Measured properties

## Xe (cubic closest-packed)
Measured results
heat of fusion: 2.3 kJ/mol

## Na2SO4
Measured results
heat of fusion: 23.53 kJ/mol

## BaF2
Measured results
heat of fusion: 23.3 kJ/mol

## FeBr2
Measured results
heat of fusion: 51.9 kJ/mol

## Ni2SiO4 (olivine)
Measured results
heat of fusion: 221 kJ/mol

## Au
Measured results
heat of fusion: 12.9 kJ/mol

## Li
Measured results
heat of fusion: 2.94 kJ/mol

## Yb
Measured results
heat of fusion: 7.6 kJ/mol